VCl3 (R-3, 298 K) was studied experimentally, and its heat capacity equals 93.18 J/(mol K).
As measured, Fe (273 to 373 K) is found to have a heat capacity of 24 J/(mol K).